- Mg0.6Fe0.4SiO3 (at 589 nm, orthopyroxene, least principal value): refractive index (experimental) 1.715
- CaF2 (at 656 nm, 293 K): refractive index (experimental) 1.4325
- BiOCl (rounded value): refractive index (experimental) 2.15
- Zn5(OH)6(CO3)2 (at 589 nm, hydrozincite, least principal value): refractive index (experimental) 1.64